Laboratory data

Measurements on SmCl3(H2O)6 (monoclinic) yield a density of 2.382 g/cm³.
By experiment, one obtains for Ca3Fe2Si3O12 (demantoid garnet, natural gem) a density of 3.84 g/cm³.